Consider Al0.2Ga0.8Sb, which has an energy gap of 0.94 eV. InSbSe₃ is a semiconductor. Its energy gap is about 1.1 eV.